Measurements on Mg2SiO4 (orthorhombic, adiabatic modulus) yield a pressure derivative of the bulk modulus of 4.8.
Measurements on RbCl (260 K) yield a pressure derivative of the bulk modulus of 5.4.
Measurements on Au (298 K) yield a pressure derivative of the bulk modulus of 5.2.
By experiment, one obtains for Ca (isothermal) a pressure derivative of the bulk modulus of 3.7.
Measurements on MnO (Fm-3m, powder, manganosite, isothermal) yield a pressure derivative of the bulk modulus of 4.8.
By experiment, one obtains for KCl (sylvite) a pressure derivative of the bulk modulus of 5.
Measurements on MgO (adiabatic, chord to 2.07 kbar, 77.35 K) yield a pressure derivative of the bulk modulus of 4.7.
By experiment, one obtains for CuCrO2 (R-3m, powder, delafossite, rhombohedral) a pressure derivative of the bulk modulus of 5.3.
By experiment, one obtains for TiO2 (P42/mnm, rutile, adiabatic) a pressure derivative of the bulk modulus of 6.8.